Values from experiment

[experimental] Sn (film, at 546.1 nm, evaporated film, 42-200 nm thick): refractive index = 2.4